Values from experiment

Sn (for Hg, along c) was studied experimentally, and its activation energy of diffusion equals 106 kJ/mol.
As measured, Al (polycrystal, for Ni, 742 to 924 K) is found to have an activation energy of diffusion of 145.8 kJ/mol.